Reported measurements

Experiment gives BaNi0.5ZnFe16.5O27 (W-type, 293 K) a saturation magnetisation of 0.44 T. Experiments find that Y2Fe17C3 has a saturation magnetisation of 1.3 T. Experiment gives Co81Cr19 (P63/mmc, film, hcp, 50 nm thick film, 298 K) a saturation magnetisation of 0.61 T. Experiment gives Gd2.7La0.3Fe5O12 (Ia-3d, garnet) a saturation magnetisation of 0.03 T. Experiment gives Co (Im-3m, film, bcc, 1.1 nm film on GaAs(001)) a saturation magnetisation of 0.9 T. Experiment gives TmFeO3 (orthoferrite, weak net moment of canted antiferromagnet) a saturation magnetisation of 0.014 T. Experiments find that Fe (Cioffi pure iron, impurities below 0.05 wt%) has a saturation magnetisation of 2.2 T. Experiments find that Fe0.532Ni0.468 (composition converted from nominal wt% Ni) has a saturation magnetisation of 1.6 T. Experiment gives Pr2Fe14B (tetragonal, 300 K) a saturation magnetisation of 1.6 T. Experiments find that Fe82B10Si8 (amorphous, saturation induction, 298 K) has a saturation magnetisation of 1.6 T. Experiment gives MnAl (P4/mmm, film, τ, L1_0, epitaxial film on GaAs(001)) a saturation magnetisation of 0.45 T. Experiments find that CuFe2O4 (spinel, slow cooled, 0 K) has a saturation magnetisation of 0.2 T. Experiments find that Zn0.98Mn0.02O (film, nominal 2 at.% Mn, on sapphire, grown without oxygen background, in the basal plane, 300 K) has a saturation magnetisation of 0.0019 T. Experiments find that Fe0.936Si0.064 (3.3% Si by weight) has a saturation magnetisation of 2 T. Experiments find that Mn3Ga (I4/mmm, D0_22, 298 K) has a saturation magnetisation of 0.23 T. Experiments find that LaCo5 has a saturation magnetisation of 0.91 T. Experiment gives Co2FeSi (Fm-3m, film, L2_1, 298 K) a saturation magnetisation of 1.3 T. Experiment gives Gd1.5Eu1.5Fe4.5Al0.5O12 (film, garnet) a saturation magnetisation of 0.022 T. Experiment gives NiFe1.9Mn0.02O4 (ceramic, quenched from 1150 C, bulk density 5.05 g/cm3, not porosity corrected, 298 K) a saturation magnetisation of 0.29 T. Experiment gives CoFe (nominal 50% Co binary alloy) a saturation magnetisation of 2.5 T. Experiments find that Ni0.488Fe0.512 (saturation induction, technical alloy) has a saturation magnetisation of 1.5 T. Experiments find that Eu1.2Lu1.8Ga0.5Fe4.5O12 (Ia-3d, film, garnet) has a saturation magnetisation of 0.077 T. Experiment gives Fe3O4 (film, spin-coated nitrate-derived film, highest value reached) a saturation magnetisation of 0.44 T. Experiment gives Fe3O4 (Fd-3m, spinel, 293 K) a saturation magnetisation of 0.6 T. Experiment gives Ba3Co1.5Fe24.5O41 (293 K) a saturation magnetisation of 0.35 T. Experiments find that Fe69Co18B13 (amorphous, saturation induction, metallic glass, 298 K) has a saturation magnetisation of 1.9 T. Experiment gives BaNiFe17O27 (P63/mmc, W-type hexaferrite, 293 K) a saturation magnetisation of 0.35 T. Experiment gives Fe3C (cementite) a saturation magnetisation of 1.2 T. Experiments find that Fe (saturation flux density Bs) has a saturation magnetisation of 2.1 T. Experiment gives Dy (4 K) a saturation magnetisation of 3.8 T. Experiments find that CoFe2O4 (spinel, 0 K) has a saturation magnetisation of 0.6 T. Experiments find that SrFe12O19 (ceramic, Grade 8 sintered magnet, 300 K) has a saturation magnetisation of 0.45 T.